Values from experiment

Experiments find that Cu3Al2 (polycrystal, δ, 500 mN load) has a nanoindentation hardness of 7.41 GPa. Experiments find that TiN (film, cathodic arc PVD, 2 um on stainless steel) has a nanoindentation hardness of 44 GPa. Experiments find that Bi2Te3 (film, 200 nm class PLD film, grown at 2.0e-5 Torr He, 11 nm grains) has a nanoindentation hardness of 2.92 GPa. Experiments find that Ta2O5 (amorphous, film, 70 nm film on Si, 25 nm depth) has a nanoindentation hardness of 8.9 GPa. Experiments find that AlN (P63mc, film, wurtzite, sputtered (002)-oriented film, about 700 nm thick) has a nanoindentation hardness of 13.4 GPa. Experiments find that Zr0.5Hf0.5CoSn0.01Sb0.99 (polycrystal, half-Heusler) has a nanoindentation hardness of 8.79 GPa. Experiment gives Si (15 nm maximum depth, 206.4 uN peak load) a nanoindentation hardness of 8.45 GPa. Experiments find that SiC (F-43m, film, 3C, epitaxial on Si(100), 50 nm indentation depth) has a nanoindentation hardness of 24.5 GPa. Experiments find that Fe (polycrystal, annealed powder sample) has a nanoindentation hardness of 1.3 GPa. Experiments find that TiN (film, cubic, laser-nitrided coating on Ti, (200) fibre texture, dendritic) has a nanoindentation hardness of 12 GPa. Experiments find that Si ((111) face, Czochralski, 100 uN load) has a nanoindentation hardness of 11.7 GPa. Experiment gives NbN (film, sputtered, mixed fcc and hcp phases, 298 K) a nanoindentation hardness of 30 GPa. Experiment gives Si (amorphous, film, hydrogenated a-Si:H, Si-implanted 1e13 cm-2) a nanoindentation hardness of 11.6 GPa. Experiment gives C (diamond, Vickers microhardness tester also used) a nanoindentation hardness of 105 GPa. Experiments find that Ag0.43Pb18Sb1.2Te20 (polycrystal, hot-pressed) has a nanoindentation hardness of 1.07 GPa. Experiments find that AlN (film, hexagonal (hcp-AlN), HiPIMS film sputtered at 3 mTorr, (002) oriented, on substrate, 298 K) has a nanoindentation hardness of 17.48 GPa.